Laboratory data

Q: What hyperfine field has been measured for Fe3Si (DO3, site A; component in milled and annealed Al2O3 composite, for Fe, 298 K)?
A: 19 T.

Task: give the experimental result for Fe2O3 (R-3c, hematite, weakly ferromagnetic phase, for Fe, 295 K).
Answer: hyperfine field 52 T

Q: What hyperfine field has been measured for Fe (well below the Curie point, for Fe)?
A: 33 T.

Q: What hyperfine field has been measured for BaFe11.5Mn0.5O19 (powder, hexaferrite, 4f1 site, for Fe, 300 K)?
A: 48 T.

Task: give the experimental result for Au2Mn (for Au, 4.2 K).
Answer: hyperfine field 163 T

Q: What hyperfine field has been measured for EuFe4P12 (Im-3, filled skutterudite, for Eu)?
A: 67 T.

Task: give the experimental result for GdFe2 (for Fe).
Answer: hyperfine field 23 T

Task: give the experimental result for Fe27Pd73 (ordered FePd3, fcc, ordered, for Fe, 298 K).
Answer: hyperfine field 29 T

Task: give the experimental result for EuCl2 (for Eu, 0.054 K).
Answer: hyperfine field 32 T

Q: What hyperfine field has been measured for YCo5 (for Y, 4.2 K)?
A: 10 T.

Task: give the experimental result for GdAl2 (for Gd).
Answer: hyperfine field 22 T

Task: give the experimental result for FePd (P4/mmm, polycrystal, L1_0, one of two ordered components (51%), annealed 40 h at 713 K, order parameter 0.81, for Fe, 298 K).
Answer: hyperfine field 28 T

Task: give the experimental result for Y3Fe5O12 (garnet, tetrahedral site, Fe3+, for Fe, 298 K).
Answer: hyperfine field 39 T

Task: give the experimental result for Nd3Fe24.5Cr4.5 (Fe site type 4, for Fe, 4.2 K).
Answer: hyperfine field 16 T

Task: give the experimental result for Fe (dilute impurity in iron host, for Rn).
Answer: hyperfine field 170 T

Task: give the experimental result for DyCo2Fe2B (2c site, for Fe, 85 K).
Answer: hyperfine field 20 T

Task: give the experimental result for Mn0.5Mg0.75Fe1.75O4 (polycrystal, smaller-field, weaker of two overlapping sextets; approximate composition, for Fe, 293 K).
Answer: hyperfine field 40 T

Task: give the experimental result for Fe (dilute impurity in iron host, for Co).
Answer: hyperfine field 29 T

Q: What hyperfine field has been measured for Ni ((111) face, dilute 111In probe in topmost surface layer, not bulk, extrapolated to 0 K, for In, 0 K)?
A: 6.7 T.

Q: What hyperfine field has been measured for Eu0.1Gd0.9Ba2Cu3O7 (saturation field at 151Eu; oxygen content 7-delta, for Eu)?
A: 2.9 T.

Task: give the experimental result for LuFe4B (6i site, for Fe, 77 K).
Answer: hyperfine field 14 T

Q: What hyperfine field has been measured for Ca0.5La0.5FeO2.701 (powder, perovskite, tetrahedral Fe3+, S=5/2, 11% component, for Fe)?
A: 44 T.

Task: give the experimental result for Fe3O4 (magnetite, B-site, stoichiometric, no applied field, for Fe, 300 K).
Answer: hyperfine field 46 T

Task: give the experimental result for Fe3O4 (magnetite, octahedral B site, in sea-water outer corrosion layer, for Fe, 295 K).
Answer: hyperfine field 46 T

Q: What hyperfine field has been measured for Fe1.7Ti0.3O3 (ilmenite-hematite solid solution, second of two sextets, mixed Fe2+/Fe3+, for Fe, 298 K)?
A: 48 T.

Task: give the experimental result for BaFe12O19 (P63/mmc, polycrystal, M-type hexaferrite (magnetoplumbite), 2a site, for Fe, 298 K).
Answer: hyperfine field 50 T

Q: What hyperfine field has been measured for Fe (α, dilute implanted 111Cd probe on substitutional Fe site, in 0.5 T polarizing field, for Cd, 298 K)?
A: 38 T.

Q: What hyperfine field has been measured for YFe2 (second of two Fe subspectra, for Fe)?
A: 21 T.

Q: What hyperfine field has been measured for Ni0.25Zn0.75Fe2O4 (spinel, B-site, approximate, for Fe, 4.2 K)?
A: 52 T.

Q: What hyperfine field has been measured for Fe3O4 (site with isomer shift 0.63 mm/s, for Fe)?
A: 46 T.

Task: give the experimental result for Fe2Nb (polycrystal, ε, hexagonal Laves phase, average over both Fe sites, for Fe, 20 K).
Answer: hyperfine field 5.4 T

Task: give the experimental result for Cu0.5Co0.5Fe1.99La0.01O4 (Fd-3m, powder, spinel, B site, for Fe, 298 K).
Answer: hyperfine field 51 T